PtTe (C2/m, PtTe type, monoclinic) was studied experimentally, and its superconducting temperature equals 0.59 K. La2CuO4 (Cmce, orthorhombic Bmab, oxygen excess delta, superconducting) was studied experimentally, and its superconducting temperature equals 42 K. Ir3Y (D10_2-hR13 (Be3Nb type)) was studied experimentally, and its superconducting temperature equals 3.5 K. As measured, MoN (film, hexagonal, after annealing at 6 GPa) is found to have a superconducting temperature of 16 K. As measured, BaTi2(Sb0.55Bi0.45)2O (broad transition, entropy-conservation midpoint) is found to have a superconducting temperature of 0.95 K. As measured, Tl1.1Ba2Ca1.8Cu3.0O9.7 (tetragonal) is found to have a superconducting temperature of 110 K. GdBa2Cu3O6.99 (Pmmm, orthorhombic) was studied experimentally, and its superconducting temperature equals 94 K. As measured, Ga is found to have a superconducting temperature of 1.1 K. As measured, Y0.5Pr0.2Ca0.3Ba2Cu3O7 (ceramic, zero resistance, oxygen content 7-delta with delta at most 0.1, 16O) is found to have a superconducting temperature of 68 K. HfMoNbTiZr (bulk transition, as-cast, arc-melted) was studied experimentally, and its superconducting temperature equals 4.1 K. As measured, Tm1.2Mo6Se8 (hR15) is found to have a superconducting temperature of 6.3 K. Ta3Sn (high order) was studied experimentally, and its superconducting temperature equals 8.3 K.